Laboratory data

Researchers measured AlF1.9(OH)1.1(H2O)1 (powder, pyrochlore, O 1s, main component, charge reference C 1s 285 eV, for O) and found that its core-level binding energy is 533 eV.

Researchers measured Eu (5p1/2, for Eu) and found that its core-level binding energy is 22 eV.